Reported measurements

composition, source, static permittivity
"BaTiO3 (film, polycrystalline film on Si)", experimental, 200
"SiO2 (quartz, in the basal plane, 298 K)", experimental, 4.52